Values from experiment

composition, source, density [g/cm³]
"Ca2.93Mg0.07Al0.02Si0.98O4.99 (Cm, powder, M3, X-ray density)", experimental, 3.154
(PbS)1.12VS2 (monoclinic misfit layer), experimental, 5.788
"Fe3(PO4)2(H2O)8 (C2/m, vivianite, calculated from unit cell)", experimental, 2.71
"InI (Cmcm, orthorhombic, calculated from unit cell)", experimental, 5.39
CaSO4, experimental, 2.9
"SbBi4 (specific gravity of Bi-Sb alloy, 285.25 K)", experimental, 9.227
"NbC (cubic, 298 K)", experimental, 7.82
"La0.8Ca0.2Cr0.9Co0.1O3 (powder, orthorhombic perovskite, X-ray density)", experimental, 6.11